Values from experiment

NaAlSi2O6(H2O) (Ia-3d, at 589 nm, analcime) by measurement -> refractive index 1.482